Laboratory data

| formula | solid solubility [per cm³], measured |
|---|---|
| Si (for Sb, 1273 K) | 2e+19 |
| Ge (maximum, for Mn) | 1e+16 |
| Si (temperature not stated; practical doping limit lower, for B) | 6e+20 |
| Ge (maximum, for Zn, 1023 K) | 2.5e+18 |
| Si (for Au, 1273 K) | 1e+16 |
| Si (total dopant concentration, for As, 1373 to 1423 K) | 1.7e+21 |
| InAs (co-doped, Zn/S = 1:3, for Zn+S, 1173 K) | 1.15e+21 |
| Si (at the melting point of silicon, total oxygen, float-zone growth, for O) | 2.75e+18 |
| Si (maximum equilibrium (retrograde) solubility, for Ga) | 4e+19 |
| Si (maximum, for N, 1683 K) | 5e+15 |
| Si (intrinsic at diffusion temperature, for Cr, 1313 K) | 1.1e+14 |
| Ge (for Zn) | 7e+18 |
| SiC (P63mc, (0001) face, 6H, silicon face, for N, 2073 K) | 4e+20 |
| Si (maximum, for Mg) | 5e+18 |
| Si (for Bi, 1373 K) | 2e+17 |
| GaP (substitutional O on P site, p-type, doped with 6e17 cm-3 Zn, approximate, for O, 1298 K) | 3e+17 |